How wide is the band gap in RhSe2? It's 0.6 eV. Ti2Rh is a metal, with no band gap.